Values from experiment

Task: give the experimental result for Co2B.
Answer: melting point 1280 °C

Q: What melting point has been measured for SrUO4?
A: 1799 °C.

Task: give the experimental result for XeF4 (solid, triple point).
Answer: melting point 117.1 °C

Task: give the experimental result for Se (grey Se).
Answer: melting point 220.2 °C

Task: give the experimental result for CrBr2 (monoclinic).
Answer: melting point 842 °C

Task: give the experimental result for Na2WO4.
Answer: melting point 695 °C

Q: What melting point has been measured for CaAl4O7 (grossite)?
A: 1765 °C.

Task: give the experimental result for Pb13O6Cl4Br10 (Fmm2, endothermic peak, compound decomposes).
Answer: melting point 501 °C

Q: What melting point has been measured for SbH3?
A: -89 °C.

Task: give the experimental result for F2N2 (solid, trans isomer).
Answer: melting point -172 °C

Q: What melting point has been measured for Pd0.453Ni0.547 (solidus and liquidus coincide; 40 wt% Ni)?
A: 1237 °C.

Q: What melting point has been measured for Ta5Si3 (rounded to nearest 100 °C)?
A: 2500 °C.

Task: give the experimental result for KNH2 (Fm-3m, fcc NaCl type).
Answer: melting point 338 °C

Q: What melting point has been measured for LiGaO2?
A: 1600 °C.

Task: give the experimental result for Na2S4.
Answer: melting point 285 °C

Task: give the experimental result for ZnGeP2 (chalcopyrite).
Answer: melting point 1027 °C

Task: give the experimental result for UO2 (Fm-3m, fluorite).
Answer: melting point 2870 °C

Task: give the experimental result for KCr(SO4)2(H2O)12 (cubic).
Answer: melting point 89 °C

Q: What melting point has been measured for Yb2O3?
A: 2346 °C.

Task: give the experimental result for AgNbCl6 (incongruent).
Answer: melting point 252 °C

Q: What melting point has been measured for HClO4(H2O)5.5 (solid)?
A: -41 °C.

Q: What melting point has been measured for SiF3Cl?
A: -138 °C.

Q: What melting point has been measured for B4C?
A: 2450 °C.

Q: What melting point has been measured for UAl3 (incongruent, peritectic decomposition to UAl2 and liquid)?
A: 1350 °C.